Reported measurements

Q: What unit cell has been measured for Ba2BiIrO6 (R-3c, rhombohedral double perovskite, hexagonal axes, 300 K)?
A: a = 6 Å, c = 14.75 Å.

Task: give the experimental result for KGaGeSe4 (monoclinic).
Answer: unit cell a = 7.36 Å, b = 12.42 Å, c = 17.62 Å

Task: give the experimental result for CaF2 (Fm-3m, fluorite, 298 K).
Answer: unit cell a = 5.46 Å

Q: What unit cell has been measured for Nb0.8Sn0.2 (Pm-3n, A15, heat-treated 1823 K, 4 hours)?
A: a = 5.28 Å.

Q: What unit cell has been measured for Tl (Im-3m, bcc, 99.995% pure, 535 K)?
A: a = 3.87 Å.

Task: give the experimental result for NH4Br (Fm-3m, rock-salt, high-temperature phase, above 137.8 C).
Answer: unit cell a = 6.87 Å

Task: give the experimental result for LaFeO3 (orthorhombic, Pbnm setting).
Answer: unit cell a = 5.55 Å, b = 5.56 Å, c = 7.84 Å

Task: give the experimental result for Ti3SiC2 (P63/mmc).
Answer: unit cell a = 3.06 Å, c = 17.69 Å

Q: What unit cell has been measured for Ni3S2 (R32, heazlewoodite)?
A: a = 5.73 Å, c = 7.12 Å.

Q: What unit cell has been measured for K0.50CoO2 (powder, rhombohedral, AABBCC oxygen packing)?
A: a = 2.83 Å, c = 18.46 Å.

Task: give the experimental result for Li4Ti5O12 (Fd-3m, spinel, start of discharge).
Answer: unit cell a = 8.36 Å

Task: give the experimental result for SrNa0.25Ta0.75O3 (perovskite, pseudocubic subcell, cube root of volume per formula unit).
Answer: unit cell a = 4.05 Å

Q: What unit cell has been measured for GdMn4Al8 (I4/mmm, CeMn4Al8 type)?
A: a = 8.89 Å, c = 5.12 Å.

Q: What unit cell has been measured for Cu2Se (fluorite type, cation positions deviate slightly from fluorite)?
A: a = 5.84 Å.

Task: give the experimental result for Se (α-Se (red, monoclinic)).
Answer: unit cell a = 9.05 Å, b = 9.08 Å

Task: give the experimental result for Sr9.5Eu0.5(PO4)6(CO3)1.25 (monoclinic A-type carbonate apatite, gamma 119.45 deg).
Answer: unit cell a = 9.88 Å, b = 19.71 Å, c = 7.22 Å

Task: give the experimental result for TlGaGeS4 (orthorhombic, alternative axis setting).
Answer: unit cell a = 11.53 Å, b = 16.96 Å, c = 7.2 Å

Q: What unit cell has been measured for Ni2GeO4 (Fd-3m, spinel)?
A: a = 8.2 Å.

Task: give the experimental result for CuSeO3 (form III).
Answer: unit cell a = 7.72 Å, b = 8.24 Å, c = 8.5 Å

Q: What unit cell has been measured for Cu0.9Si0.075Ge0.025 (Fm-3m, fcc α solid solution)?
A: a = 3.63 Å.

Task: give the experimental result for KBr (Fm-3m, sodium chloride structure, 298 K).
Answer: unit cell a = 6.59 Å

Q: What unit cell has been measured for Na8(SO4)(H2O)Si6Al6O24 (P-43n, nosean)?
A: a = 9.09 Å.

Task: give the experimental result for Al2MgC2 (P-3m1).
Answer: unit cell c = 5.8 Å

Q: What unit cell has been measured for UBi2 (tetragonal)?
A: a = 4.45 Å, c = 8.91 Å.

Q: What unit cell has been measured for Ni2Al3 (P-3m1, hexagonal)?
A: a = 4.04 Å, c = 4.9 Å.

Q: What unit cell has been measured for PrRu2Zn20 (Fd-3m, CeCr2Al20 type, 298 K)?
A: a = 14.34 Å.

Task: give the experimental result for RuPSe (arsenopyrite type, 298 K).
Answer: unit cell c = 5.99 Å

Q: What unit cell has been measured for VNi2 (orthorhombic)?
A: a = 2.56 Å, b = 7.64 Å, c = 3.55 Å.

Q: What unit cell has been measured for Bi2O3 (I23, γ, metastable phase)?
A: a = 10.27 Å.

Task: give the experimental result for Mg6Al2(CO3)(OH)16(H2O)4 (hydrotalcite).
Answer: unit cell a = 6.14 Å, c = 46.24 Å

Q: What unit cell has been measured for TaC0.03 (α, cubic, carbon-rich limit of solid solution)?
A: a = 3.31 Å.

Q: What unit cell has been measured for Ni3O2(OH)4 (hexagonal, Ni(OH)2 type, subcell, weak extra reflections neglected)?
A: a = 3.04 Å, c = 4.82 Å.